{"formula": "Cu31S16 (djurleite)", "source": "lab-measured", "unit cell": "a = 26.9 Å, b = 15.74 Å, c = 13.56 Å"}
{"formula": "Al108Cu6Fe24Si6 (Im-3, powder, MI-type 1/1-1/1-1/1 approximant)", "source": "lab-measured", "unit cell": "a = 12.48 Å"}
{"formula": "(NH4)3ThF7", "source": "lab-measured", "unit cell": "a = 13.94 Å, b = 7.93 Å, c = 7.04 Å"}
{"formula": "Bi2Se3 (R-3m, 300 K)", "source": "lab-measured", "unit cell": "c = 28.55 Å"}
{"formula": "U0.48Zr0.52O2 (cubic, solid solution at ZrO2 solubility limit)", "source": "lab-measured", "unit cell": "a = 5.32 Å"}
{"formula": "Rh2FeSb (tetragonally distorted L2_1, c/a=1.21, 298 K)", "source": "lab-measured", "unit cell": "a = 5.75 Å"}
{"formula": "KPdF3 (GdFeO3 type)", "source": "lab-measured", "unit cell": "a = 5.99 Å, b = 6 Å, c = 8.5 Å"}
{"formula": "Bi2Sr8(PO4)6O2 (P63/m, apatite)", "source": "lab-measured", "unit cell": "a = 9.72 Å, c = 7.3 Å"}
{"formula": "Bi4S2.7Se0.3 (R-3m, ikunolite)", "source": "lab-measured", "unit cell": "a = 4.15 Å, c = 39.19 Å"}
{"formula": "Be0.7Zn0.3O (P63mc, film, wurtzite)", "source": "lab-measured", "unit cell": "c = 4.71 Å"}
{"formula": "Bi2Te2Se", "source": "lab-measured", "unit cell": "a = 4.28 Å, c = 29.86 Å"}
{"formula": "Mn(ClO4)2(H2O)6 (hexagonal, Mg(ClO4)2(H2O)6 (H4_11) type)", "source": "lab-measured", "unit cell": "a = 15.7 Å, c = 5.3 Å"}
{"formula": "Ir(NH3)5Cl3", "source": "lab-measured", "unit cell": "a = 13.39 Å, b = 10.48 Å, c = 6.77 Å"}
{"formula": "Tl2Ba2Ca3Cu4O12 (2234, body-centered tetragonal)", "source": "lab-measured", "unit cell": "a = 3.85 Å, c = 42 Å"}
{"formula": "K2Zn(N3)4", "source": "lab-measured", "unit cell": "a = 14.4 Å, b = 11.7 Å, c = 11.29 Å"}
{"formula": "EuCoO3 (orthorhombic)", "source": "lab-measured", "unit cell": "a = 5.25 Å, b = 5.37 Å, c = 7.47 Å"}